For Cu2HgSnSe4, the band gap is 0.17 eV. It takes about 0.5 eV to lift an electron across the band gap of CuCrSnSe4.